Reported measurements

composition, source, cohesive energy [kcal/mol]
Ge, measured, 80
"Ar (ccp, heat of atomization at 300 K or melting point, whichever lower)", measured, 1.8
"C (sublimation enthalpy to monatomic gas at 298 K, 298 K)", measured, 170.9
Pd (298 K), measured, 93
"Cu (enthalpy of atomization at 298.15 K, 298 K)", measured, 81.1
"Tl (heat of sublimation to atoms at 25 C, 298 K)", measured, 43.2
Nb (heat of atomization), measured, 184.5
"CsI (Pm-3m, CsCl type)", measured, 124.7
Fe (heat of atomization), measured, 96.68
W (latent heat of vaporization), measured, 203
"Pd (heat of sublimation at 25 C, 298 K)", measured, 84
"Zr (heat of atomization at 25 C, 298 K)", measured, 145.5